Reported measurements

ZnF2 (3d, for Zn) was studied experimentally, and its core-level binding energy equals 11.5 eV. Na2S (S 2p, for S) was studied experimentally, and its core-level binding energy equals 160.8 eV.